Experimental results

compound	vacancy formation energy (measured) [kcal/mol]
Ag (average of experimental values)	25